Task: give the experimental result for Pb5SnO8 (P42/m).
Answer: unit cell a = 8.77 Å, c = 6.43 Å

Task: give the experimental result for (H3O)Mg(BP2O8)(H2O)3 (P6122).
Answer: unit cell a = 9.446 Å, c = 15.759 Å